composition	volume thermal expansion coefficient (measured) [10⁻⁶/K]
Au	45
NaCl (596 K)	148